Reported measurements

Researchers measured TaS2 (approximate) and found that its superconducting temperature is 1 K.
When U (α, orthorhombic) is measured, the superconducting temperature is 0.2 K.
Researchers measured PbMo6S8 (Chevrel phase, rhombohedral) and found that its superconducting temperature is 15.2 K.
When K2Cr3As3 (P-6m2) is measured, the superconducting temperature is 6.1 K.
Researchers measured CoLa3 and found that its superconducting temperature is 4.28 K.
When TlCaBa2Cu2O7 (P4/mmm, maximum value) is measured, the superconducting temperature is 103 K.
Researchers measured CeCu2Si2 (I4/mmm, polycrystal, ThCr2Si2 type, approximate value, nearly single-phase sample) and found that its superconducting temperature is 0.6 K.
Researchers measured DyBa2Cu3O7 (film, MBE film in manganite heterostructure on SrTiO3(110)) and found that its superconducting temperature is 80 K.
When Ti0.91Rh0.04Ag0.05 (polycrystal) is measured, the superconducting temperature is 2 K.
When Ir (bulk, at one atmosphere) is measured, the superconducting temperature is 0.1 K.
When Zr (crystalline element) is measured, the superconducting temperature is 0.61 K.
When NdRh4B4 (tP18 (CeCo4B4 type)) is measured, the superconducting temperature is 5.3 K.
When Ir is measured, the superconducting temperature is 0.099236 K.
When NbN (Fm-3m, film, δ (B1), ion-beam sputtered, N2 and Kr in second source) is measured, the superconducting temperature is 11.5 K.
Researchers measured SrTiO3 (4.1e+18 carriers per cm³, doped, low carrier density) and found that its superconducting temperature is 0.18 K.
Researchers measured CeCu2Si2 (stoichiometric composition, average of many samples) and found that its superconducting temperature is 0.5 K.